Measured properties

In the laboratory, Fe2SiO4 (Pnma, fayalite, adiabatic, Hashin-Shtrikman average of single-crystal moduli, 300 K) shows a bulk modulus of 137 GPa.